Laboratory data

## Fe0.924O (Fm-3m, wustite, adiabatic)
Lab-measured results
bulk modulus: 144 GPa